Measurements on Au (80 K) yield a volume thermal expansion coefficient of 32.1 10⁻⁶/K. Measurements on U (Cmcm, α, 298 to 573 K) yield a volume thermal expansion coefficient of 44 10⁻⁶/K. By experiment, one obtains for MgSiO3 (enstatite, 298 K) a volume thermal expansion coefficient of 28 10⁻⁶/K. By experiment, one obtains for SiO2 (α-quartz, mean up to 400 C) a volume thermal expansion coefficient of 40 10⁻⁶/K. Measurements on Pb (240 K) yield a volume thermal expansion coefficient of 84.4 10⁻⁶/K. By experiment, one obtains for CaCl2 (mean over range, 293 to 423 K) a volume thermal expansion coefficient of 67 10⁻⁶/K. Measurements on PbS yield a volume thermal expansion coefficient of 59.7 10⁻⁶/K. Measurements on MgSiO3 (ilmenite, 298 K) yield a volume thermal expansion coefficient of 23 10⁻⁶/K. Measurements on FeSiO3 (orthoferrosilite, 297 to 1253 K) yield a volume thermal expansion coefficient of 39.3 10⁻⁶/K. Measurements on CaGeO3 (perovskite) yield a volume thermal expansion coefficient of 33 10⁻⁶/K. By experiment, one obtains for I2 (Cmce, A14 (orthorhombic), 283 to 313 K) a volume thermal expansion coefficient of 264 10⁻⁶/K. By experiment, one obtains for TiO2 (I41/amd, anatase, 293 to 1073 K) a volume thermal expansion coefficient of 27.2 10⁻⁶/K. By experiment, one obtains for CaAl2Si2O8 (plagioclase (anorthite)) a volume thermal expansion coefficient of 14.8 10⁻⁶/K. Measurements on Fe2SiO4 (500 K) yield a volume thermal expansion coefficient of 30 10⁻⁶/K. By experiment, one obtains for CoF2 (P42/mnm, rutile, 298 K) a volume thermal expansion coefficient of 24.5 10⁻⁶/K. By experiment, one obtains for Fe3Al2(SiO4)3 (Ia-3d, almandine garnet, from polynomial fit to volume data, 25-800 °C, 273 K) a volume thermal expansion coefficient of 18 10⁻⁶/K.